Laboratory data

By experiment, one obtains for Ti8O15 (Curie-Weiss fit above the transition up to 500 K, with temperature-independent term) a Curie-Weiss temperature of -55.22 K. Measurements on TbCo2Si2 yield a Curie-Weiss temperature of -73 K. By experiment, one obtains for Al70Pd20Mn10 (quasicrystalline, unannealed, fit above 250 K) a Curie-Weiss temperature of 238.9 K. By experiment, one obtains for Cr0.009Au0.991 (approximate, spin-glass alloy) a Curie-Weiss temperature of -5 K. By experiment, one obtains for GdRh5 (high-temperature phase, unannealed) a Curie-Weiss temperature of 38 K. By experiment, one obtains for Gd6Br7C2 a Curie-Weiss temperature of 37 K. Measurements on TmRh4B4 (Curie-Weiss fit above Tc) yield a Curie-Weiss temperature of -0.46 K. By experiment, one obtains for Mg0.1Mn0.9WO4 a Curie-Weiss temperature of -64 K. Measurements on GdAu3 (Pmmn, polycrystal, TiCu3 type, Curie-Weiss fit 200-300 K) yield a Curie-Weiss temperature of 17.9 K. By experiment, one obtains for SmMnSi2 (Cmcm, TbFeSi2 type) a Curie-Weiss temperature of 482 K. Measurements on CeRu2Al10 (YbFe2Al10 type, Curie-Weiss fit above 300 K, field 1 T, along b) yield a Curie-Weiss temperature of -550 K. By experiment, one obtains for Tb2O2Bi (polycrystal) a Curie-Weiss temperature of -28.5 K. Measurements on K2TcBr6 (Fm-3m, K2PtCl6 type) yield a Curie-Weiss temperature of -75 K. By experiment, one obtains for CeB6 (from high-temperature susceptibility) a Curie-Weiss temperature of -60 K. Measurements on VO2 (metallic phase above 340 K) yield a Curie-Weiss temperature of -629 K. By experiment, one obtains for Ho0.15Ca0.85MnO3 (polycrystal) a Curie-Weiss temperature of 83 K. By experiment, one obtains for Pr7Ni3 a Curie-Weiss temperature of -2 K. Measurements on SmCo2Ge2 (I4/mmm) yield a Curie-Weiss temperature of -43.8 K. By experiment, one obtains for NdTe (Fm-3m, cubic) a Curie-Weiss temperature of -14 K. Measurements on Nd2B5 (P21/c) yield a Curie-Weiss temperature of 14 K. By experiment, one obtains for Na2Nd2Pb6(PO4)6Cl2 (P63/m, powder, apatite, Curie-Weiss fit above 140 K) a Curie-Weiss temperature of -35.5 K. By experiment, one obtains for TmCo2B2C a Curie-Weiss temperature of -4.5 K. By experiment, one obtains for Ni0.40Co0.60As3 (Im-3, skutterudite) a Curie-Weiss temperature of -1200 K. By experiment, one obtains for Ho0.8Gd0.2Al2 a Curie-Weiss temperature of 65 K. Measurements on Cs2NaCeCl6 (fit for 27-42 K) yield a Curie-Weiss temperature of -2.2 K. By experiment, one obtains for NiCl2 (R-3m, trigonal) a Curie-Weiss temperature of 67 K. By experiment, one obtains for PuCl3 (P63/m, LaCl3 type) a Curie-Weiss temperature of -7 K. By experiment, one obtains for FeF2 (body-centred tetragonal Fe lattice) a Curie-Weiss temperature of -117 K. Measurements on UGaRu (P-62m, Fe2P type, modified Curie-Weiss fit) yield a Curie-Weiss temperature of -455 K. By experiment, one obtains for UAu3Ni2 (F-43m, polycrystal, AuBe5 type, fit above 150 K) a Curie-Weiss temperature of -150 K. Measurements on NiS2 (Pa-3, vaesite, fit to data up to about 1000 K) yield a Curie-Weiss temperature of -1500 K. Measurements on CaLaMnTiO6 (distorted perovskite) yield a Curie-Weiss temperature of 100 K.